{"formula": "C (graphite)", "source": "lab-measured", "heat of fusion [kJ/mol]": 117}